According to lab measurements, LiNbO3 (R3c, r22, unclamped, light along x3, field along x2) has a Pockels coefficient of 6.3 pm/V.